Measured properties

By experiment, one obtains for HoS (Fm-3m, NaCl type (B1), for Ho-S) a bond length of 2.73 Å.
By experiment, one obtains for V2O3 (corundum, mean over VO6 octahedron, for V-O) a bond length of 2.01 Å.
By experiment, one obtains for K2Mo8O16 (Mo(1)-O(1), distorted clusters, for Mo-O) a bond length of 2.086 Å.
Measurements on Mn2O3 (Ia-3, Mn2O3 type, cI80, Mn(1) site, six equidistant O, for Mn-O) yield a bond length of 2.02 Å.